Values from experiment

compound & method & refractive index \\
\hline
ZnGeP2 (I-42d, chalcopyrite, mid-infrared) & experiment & 3.1 \\
SrFCl (at 589 nm, least principal value) & experiment & 1.627 \\
Fe3(AsO4)2(H2O)8 (at 589 nm, symplesite, single value for triclinic crystal) & experiment & 1.668 \\
KGd(SO4)2(H2O) (P21/c, at 488 nm, greatest principal value, 298 K) & experiment & 1.602 \\
KFe(SO4)2(H2O)4 (P21/c, at 589 nm, goldichite, greatest principal value) & experiment & 1.629 \\
CaWO4 (I41/a, at 589 nm, scheelite, greatest principal value) & experiment & 1.934 \\
(NH4)2SO4 (at 671 nm, middle principal value, 353 K) & experiment & 1.5174 \\
BeAl2O4 (at 589 nm, chrysoberyl, alexandrite variety, greatest principal value) & experiment & 1.755 \\
BaHPO4 (orthorhombic, single value) & experiment & 1.635 \\
Au (at 488 nm) & experiment & 0.99 \\
PuCl3(H2O)6 (at 589 nm, greatest principal value) & experiment & 1.597 \\
Be2SiO4 (at 589 nm, phenacite, average over directions) & experiment & 1.65 \\